{"formula": "FeSO4 (1s, for O)", "source": "experimental", "core-level binding energy [eV]": 532.4}
{"formula": "Yb (4d, for Yb)", "source": "experimental", "core-level binding energy [eV]": 182.4}
{"formula": "YOOH (3d5/2, for Y)", "source": "experimental", "core-level binding energy [eV]": 158.5}
{"formula": "KCl (1s, relative to vacuum level, for Cl)", "source": "experimental", "core-level binding energy [eV]": 2825.2}
{"formula": "Nb2AsC (3d, for As)", "source": "experimental", "core-level binding energy [eV]": 40.5}
{"formula": "WC (film, 4f5/2, sputtered film, for W)", "source": "experimental", "core-level binding energy [eV]": 33.9}
{"formula": "ZnS (F-43m, powder, sphalerite, 2p3/2, purified natural mineral, for Zn)", "source": "experimental", "core-level binding energy [eV]": 1021.5}
{"formula": "RbF (4p, for Rb)", "source": "experimental", "core-level binding energy [eV]": 14.7}
{"formula": "Sc (3p, for Sc)", "source": "experimental", "core-level binding energy [eV]": 28}
{"formula": "Os (4d5/2, for Os)", "source": "experimental", "core-level binding energy [eV]": 273}
{"formula": "AlF3 (powder, α, F 1s, main species, referenced to Au 4f7/2 at 84 eV, for F)", "source": "experimental", "core-level binding energy [eV]": 687.9}
{"formula": "CaH2 (3p, for Ca)", "source": "experimental", "core-level binding energy [eV]": 26.2}
{"formula": "CdO (4p, for Cd)", "source": "experimental", "core-level binding energy [eV]": 68}
{"formula": "La0.5Sr0.5Fe0.8Cr0.2O3 (ceramic, O 1s, bulk oxide component from curve fit, oxygen-deficient (3-delta), for O)", "source": "experimental", "core-level binding energy [eV]": 528.5}
{"formula": "W (3d3/2, for W)", "source": "experimental", "core-level binding energy [eV]": 1869}
{"formula": "Sn2S3 (Sn 3d5/2, Sn4+, surface-cleaned, for Sn)", "source": "experimental", "core-level binding energy [eV]": 486.37}
{"formula": "Ge (Ge 2p, substrate under ZrLaON interlayer, for Ge)", "source": "experimental", "core-level binding energy [eV]": 1217.7}
{"formula": "NaI (3p1/2, for I)", "source": "experimental", "core-level binding energy [eV]": 931.5}
{"formula": "V (2p1/2, relative to Fermi level, for V)", "source": "experimental", "core-level binding energy [eV]": 519.8}
{"formula": "KI (2p3/2, relative to conduction band bottom, for K)", "source": "experimental", "core-level binding energy [eV]": 296.2}
{"formula": "TiO2 (film, Ti 2p, sol-gel coating, for Ti)", "source": "experimental", "core-level binding energy [eV]": 458.6}
{"formula": "B (B 1s, pure boron, referenced to C 1s at 285.0 eV, for B)", "source": "experimental", "core-level binding energy [eV]": 187.8}
{"formula": "La2O3 (3d5/2, for La)", "source": "experimental", "core-level binding energy [eV]": 835.9}
{"formula": "Si3N4 (amorphous, film, 2p, for Si)", "source": "experimental", "core-level binding energy [eV]": 101.8}